{"formula": "Pr2Fe14B (4e site, for Fe, 298 K)", "source": "experimental", "hyperfine field [T]": 25.7}
{"formula": "Fe1.9Mn1.1Al (Fm-3m, L21, Fe X-sublattice, high-field sextet; sample also contains fct phase, for Fe, 80 K)", "source": "experimental", "hyperfine field [T]": 30}
{"formula": "DyCo2.5Fe1.5B (6i1 site, for Fe, 85 K)", "source": "experimental", "hyperfine field [T]": 17.6}
{"formula": "Fe3O4 (powder, magnetite, A site, nearly stoichiometric, formed in oxidized basalt, for Fe)", "source": "experimental", "hyperfine field [T]": 48.3}
{"formula": "Fe2O3 (maghemite, low temperature, overlapping sextets with similar fields, for Fe)", "source": "experimental", "hyperfine field [T]": 52.6}
{"formula": "Fe0.5Co0.5 (Im-3m, disordered bcc (A2), disordered alloy, for Fe, 880 K)", "source": "experimental", "hyperfine field [T]": 30.8}
{"formula": "Li0.29Zn0.42Fe2.29O4 (spinel, A-site, for Fe, 300 K)", "source": "experimental", "hyperfine field [T]": 46.9}
{"formula": "BaFe12O19 (powder, hexaferrite, 2a site, for Fe, 300 K)", "source": "experimental", "hyperfine field [T]": 50.6}
{"formula": "Fe2O3 (R-3c, hematite, natural iron ore, for Fe, 80 K)", "source": "experimental", "hyperfine field [T]": 54.2}